formula & method & hyperfine field [kOe] \\
\hline
LiFePO4 (olivine, for Fe, 20 K) & experiment & 123 \\
Fe3(PO4)2(OH)2(H2O)6 (ferrostrunzite, Fe2+, component S6, for Fe, 5 K) & experiment & 285 \\
FeF2 (powder, bulk-like component, approximate mean value, for Fe, 40 K) & experiment & 309 \\
Fe (dilute implanted impurity, substitutional site (129Cs source), for Xe) & experiment & 1540 \\
Fe2B (for Fe, 300 K) & experiment & 241 \\
Fe79SnB20 (amorphous, most probable field of distribution, for Sn, 77 K) & experiment & 30 \\
Fe3(PO4)2(OH)2(H2O)6 (ferrostrunzite, Fe3+ at Fe(1) or Fe(2) site, component S1, most probable field, for Fe, 22 K) & experiment & 446 \\
Ti0.24Fe2.76O4 (Fd-3m, spinel, Fe2+-like, A and B sites, for Fe, 298 K) & experiment & 398 \\